Values from experiment

By experiment, one obtains for Cu (typical engineering value) a linear thermal expansion coefficient of 17 10⁻⁶/K.

Measurements on C (diamond, 273 to 373 K) yield a linear thermal expansion coefficient of 1.1 10⁻⁶/K.

By experiment, one obtains for Sn (electrodeposit) a linear thermal expansion coefficient of 20 10⁻⁶/K.

Measurements on CaAl4O7 (273 to 1123 K) yield a linear thermal expansion coefficient of 5 10⁻⁶/K.

By experiment, one obtains for Se (amorphous, 293 K) a linear thermal expansion coefficient of 51 10⁻⁶/K.

By experiment, one obtains for TiC (Fm-3m, fcc B1, 298 to 573 K) a linear thermal expansion coefficient of 7.6 10⁻⁶/K.

Measurements on Ta2Be17 (mean, 80-600 F, 300 to 589 K) yield a linear thermal expansion coefficient of 11 10⁻⁶/K.

By experiment, one obtains for MgO (cubic) a linear thermal expansion coefficient of 12 10⁻⁶/K.